{"formula": "BP (crystal or theoretical maximum density)", "source": "measured", "density [g/cm³]": 2.97}
{"formula": "CaMgSi2O6 (diopside, synthetic, at melting point, 1664 K)", "source": "measured", "density [g/cm³]": 3.14}
{"formula": "ZrMn2H3.46", "source": "measured", "density [g/cm³]": 6.095}
{"formula": "Sb2O3 (powder)", "source": "measured", "density [g/cm³]": 5.75}
{"formula": "UO4(H2O)2 (293 K)", "source": "measured", "density [g/cm³]": 4.66}
{"formula": "N2 (solid, corrected to 0 K, 0 K)", "source": "measured", "density [g/cm³]": 1.03}
{"formula": "(NH4)2SO4 (mascagnite, orthorhombic)", "source": "measured", "density [g/cm³]": 1.77}
{"formula": "(NH4)2CuCl3 (Cmmm)", "source": "measured", "density [g/cm³]": 2.1}